According to lab measurements, Sm0.75Y0.25S (Fm-3m, polycrystal, NaCl type) has a transverse speed of sound of 2809 m/s.

In the laboratory, In (tetragonal, polarized in (001) plane; from elastic constants, along [001]) shows a transverse speed of sound of 946 m/s.

In the laboratory, Ni (approximate typical value, 298 K) shows a transverse speed of sound of 3000 m/s.

In the laboratory, Cu (Fm-3m, fcc) shows a transverse speed of sound of 2325 m/s.

According to lab measurements, Na (along [100]) has a transverse speed of sound of 2080 m/s.

According to lab measurements, Ba (295 K) has a transverse speed of sound of 1160 m/s.

According to lab measurements, UPt3 (hexagonal, polarised along c, along b) has a transverse speed of sound of 1388 m/s.

In the laboratory, TiSe2 (P-3m1, T2 branch, along [110]) shows a transverse speed of sound of 2820 m/s.

According to lab measurements, Ti3SiC2 (312 MAX phase) has a transverse speed of sound of 5570 m/s.

In the laboratory, SiO2 (quartz, BC-cut, shear mode, along BC-cut normal) shows a transverse speed of sound of 5000 m/s.

According to lab measurements, (Pb(In0.5Nb0.5)O3)0.27(Pb(Mg0.3333Nb0.6667)O3)0.40(PbTiO3)0.33 ([001]c-poled, c44D mode, along [100]) has a transverse speed of sound of 2962 m/s.

According to lab measurements, SiO2 (amorphous, fused silica) has a transverse speed of sound of 3764 m/s.